E_g(lanthanum sesquioxide) = 6.0 eV. How wide is the band gap in La4FeSb2S10? It's 1.0 eV.